- BN (film, at 541 nm, glassy film from B2H6 and NH3 in H2, deposited at 800 C): refractive index (measured) 1.75
- Na2HAsO4(H2O)7 (at 535 nm, Tl light, least principal value): refractive index (measured) 1.4654